Reported measurements

Experiments find that Fe3Si (Fm-3m, DO_3) has a unit cell of a = 5.64 Å.

Experiments find that Co (α, fcc, phase stable above 400 C) has a unit cell of a = 3.552 Å.

Experiments find that Na2Ca2Al6Si9O30(H2O)8 (mesolite) has a unit cell of a = 18.437 Å, b = 56.618 Å, c = 6.555 Å.

Experiments find that Fe2N (ε, hcp Fe subcell, at the Fe2N limit) has a unit cell of a = 2.764 Å.

Experiment gives LaCd11 (Pm-3m, BaHg11 type) a unit cell of a = 9.339 Å.

Experiments find that YSi2 (orthorhombic, distorted ThSi2 type) has a unit cell of a = 4.04 Å, b = 3.95 Å, c = 13.33 Å.

Experiments find that Fe5(PO4)3(OH)5 (rockbridgeite) has a unit cell of a = 13.873 Å, b = 16.805 Å, c = 5.172 Å.

Experiment gives NpF3 (DO6, small cell, a smaller by sqrt(3)) a unit cell of a = 4.12 Å, c = 7.29 Å.

Experiment gives TlSr1.3Nd0.7CaCu2O7 a unit cell of a = 3.828 Å, c = 11.987 Å.

Experiments find that HgS (F-43m, sphalerite, 298 K) has a unit cell of a = 5.852 Å.

Experiments find that Nb3Sn (Pm-3n, polycrystal, A15, 24.8 at.% Sn, 298 K) has a unit cell of a = 5.291 Å.

Experiment gives Ni3S4 (cubic) a unit cell of a = 9.476 Å.

Experiment gives Pu3Ga (Pm-3m, Cu3Au type) a unit cell of a = 4.507 Å.

Experiments find that Ni0.3NbS2 (two NbS2 sandwiches per cell, intercalated) has a unit cell of c = 11.8 Å.

Experiments find that Pr (hex, 298 K) has a unit cell of a = 3.67 Å.

Experiments find that Ba5(PO4)3OH (P63, apatite) has a unit cell of a = 10.19 Å, c = 7.721 Å.

Experiment gives IrAl3 (P63/mmc, Na3As type) a unit cell of c = 7.756 Å.

Experiments find that Bi6Cu2Se4O6 has a unit cell of a = 3.92 Å.

Experiment gives (La0.19Sm0.21Dy0.21Er0.20Gd0.19)2O3 (polycrystal, B-type monoclinic, 2230 K) a unit cell of a = 14.403 Å, b = 3.697 Å, c = 8.987 Å.

Experiment gives Pb4In9S17 (orthorhombic) a unit cell of a = 22.78 Å, b = 3.834 Å, c = 15.213 Å.

Experiment gives Nb2O5 (monoclinic) a unit cell of a = 21.16 Å, b = 3.822 Å, c = 19.35 Å.

Experiments find that Tc2O7 (orthorhombic Tc2O7 type) has a unit cell of a = 13.756 Å, b = 7.439 Å, c = 5.617 Å.

Experiment gives Ga2Gd3 (I4/mcm, Ga2Gd3 type) a unit cell of a = 11.666 Å, c = 15.061 Å.

Experiments find that Mg3Nd (probably Fe3Al type (D0_3), originally reported as B32 structure) has a unit cell of a = 7.41 Å.

Experiments find that Cd6Sr (1/1 approximant, Tsai-type) has a unit cell of a = 16.044 Å.

Experiments find that Cd3Ce (probably Fe3Al type (D0_3), originally reported as B32 structure) has a unit cell of a = 7.228 Å.

Experiments find that BaNiO3 (2H layered hexagonal) has a unit cell of a = 5.629 Å, c = 4.811 Å.

Experiment gives BPS4 (orthorhombic) a unit cell of a = 5.6 Å, b = 5.25 Å, c = 9.04 Å.

Experiment gives Rb1.8(C59N)2 (P63/mmc, hexagonal, 298 K) a unit cell of a = 9.81 Å, c = 16.06 Å.

Experiment gives TmCo4B (P6/mmm, CeCo4B type, 298 K) a unit cell of a = 4.948 Å, c = 6.862 Å.

Experiments find that W2B5 (ε, hexagonal) has a unit cell of a = 2.982 Å, c = 13.87 Å.

Experiment gives CdIn2Se4 (tetragonal pseudocubic) a unit cell of a = 5.85 Å.